In the laboratory, MnAl3 (orthorhombic) shows a unit cell of c = 12.59 Å.

According to lab measurements, Ba(Sc0.67U0.33)O3 (Fm-3m, (NH4)3FeF6 structure, ordered perovskite) has a unit cell of a = 8.49 Å.

According to lab measurements, FeTiH has a unit cell of c = 4.37 Å.

According to lab measurements, Mn0.25Li0.75V2O4 (Fd-3m, spinel, composition approximate) has a unit cell of a = 8.32 Å.

According to lab measurements, KOH (monoclinic, 140 K) has a unit cell of a = 3.96 Å, b = 3.94 Å, c = 5.67 Å.

In the laboratory, NaLiAl4Si2O10(OH)2 (ephesite-2M1, 298 K) shows a unit cell of a = 5.11 Å, b = 8.87 Å, c = 19.29 Å.

In the laboratory, EuS (fcc, 298 K) shows a unit cell of a = 5.968 Å.

According to lab measurements, Na0.5TiS2 has a unit cell of c = 20.94 Å.

In the laboratory, CsZnYTe3 (orthorhombic, 153 K) shows a unit cell of a = 4.386 Å, b = 16.712 Å, c = 11.61 Å.

According to lab measurements, Fe3W2 (rhombohedral, hexagonal cell) has a unit cell of a = 4.738 Å, c = 25.726 Å.

According to lab measurements, K2Bi3(PO4)3O (Pnma subcell; ordered cell has doubled c, 295 K) has a unit cell of a = 13.139 Å, b = 10.413 Å, c = 9.239 Å.

According to lab measurements, NdGeAl (I41/amd, α-ThSi2 type) has a unit cell of a = 4.272 Å, c = 14.66 Å.

In the laboratory, PbBi4Te4S3 (clogauite-24H) shows a unit cell of a = 4.278 Å, c = 46.9 Å.

According to lab measurements, NaHg (β, rhombohedral, distorted NaTl) has a unit cell of a = 5.071 Å, c = 12.668 Å.

In the laboratory, Ca6GaN5 (P63/mcm) shows a unit cell of a = 6.277 Å, c = 12.198 Å.

According to lab measurements, Co (α (ε), close-packed hexagonal, 298 K) has a unit cell of a = 2.501 Å, c = 4.066 Å.

According to lab measurements, CoGe1.5S1.5 (rhombohedral) has a unit cell of a = 11.336 Å, c = 13.918 Å.

In the laboratory, Pr (P63/mmc, hcp (A3), 293 K) shows a unit cell of a = 3.657 Å.

In the laboratory, Gd2Co7H5.9 shows a unit cell of a = 5.199 Å, c = 38.624 Å.

In the laboratory, Nb3Ni3C (Fd-3m, eta (filled Ti2Ni type)) shows a unit cell of a = 11.698 Å.

According to lab measurements, Zn2In2S5 (P63mc, IIa, 300 K) has a unit cell of a = 3.85 Å, c = 30.85 Å.

According to lab measurements, SmTl (Pm-3m, CsCl type, 298 K) has a unit cell of a = 3.813 Å.

In the laboratory, AuI (P42/ncm, AuI type, tetragonal) shows a unit cell of c = 13.73 Å.

In the laboratory, CaAl3(PO4)2(OH)5(H2O) (crandallite, natural, Fairfield, Utah, 0.08% SrO) shows a unit cell of a = 7.005 Å, c = 16.192 Å.